Reported measurements

composition	density (experimental) [g/cm³]
CsPbBr3 (orthorhombic, 300 K)	4.87
MnCl2 (R-3m, scacchite, calculated from measured cell)	3.04
Ca3Si2O7 (kilchoanite)	2.98
TiB2 (whiskers)	4.5
Ca3Fe2(OH)12 (hydroandradite, garnet)	2.784
Ti2S3 (hexagonal)	3.584
UO2 (face-centred cubic, theoretical (X-ray) density, 298 K)	10.97
Cu(NH3)6Cl2 (P4/mmm)	1.48
CO2 (solid, 143 K)	1.627
SiC (theoretical (fully dense) density)	3.2
Mg2Al4Si5O18 (Cccm, α-cordierite)	2.55
CaHAsO4 (P-1, weilite, calculated from X-ray cell)	3.45
Mg3Al2Si3O12 (Ia-3d, pyrope garnet, from specific gravity)	3.58
RhBi2 (P21/c, arsenopyrite, 298 K)	11.86
Al2Si2O5(OH)4 (triclinic)	2.59
CuB(CN)4 (experimental density, not X-ray)	1.94
Cs3La(NH2)6(NH3) (P21/c)	3.09
BaB6	4.35
Pt (cubic, 298 K)	21.5
Cu8SiS6 (orthorhombic, directly measured density)	5.05
CdHo4S7 (C2/m, monoclinic)	6.33
NaF (Fm-3m)	2.806
Na2O2 (hexagonal)	2.6
Zr (α hexagonal)	6.5